formula & method & shear modulus [GPa] \\
\hline
Fe0.92O (wustite, Voigt-Reuss-Hill average, 298 K) & experiment & 46.1 \\
Nb & experiment & 37 \\
SiO2 (P42/mnm, stishovite) & experiment & 217 \\
MgSiO3 (perovskite) & experiment & 184 \\
W (298 K) & experiment & 159 \\
NaCl (Fm-3m, rock salt, Hill average from single-crystal constants, 297 K) & experiment & 14.69 \\
KCl & experiment & 9.44 \\
Pb (Fm-3m, fcc) & experiment & 5.59 \\
H2O (hexagonal ice, isotropic average, 257 K) & experiment & 3.48 \\
W (same in all directions, 298 K) & experiment & 151.4 \\
Ag (silver, Hill average from single-crystal moduli, 298 K) & experiment & 29.2 \\
TiN (cubic) & experiment & 192 \\
Al2O3 (ceramic, commercial AD-99 alumina, specific gravity 3.83, not fully dense) & experiment & 145 \\
SiO2 (α-cristobalite, isotropic average, 298 K) & experiment & 39.1 \\
Sn (polycrystal) & experiment & 16.52 \\
SiO2 (amorphous, fused silica) & experiment & 30.9 \\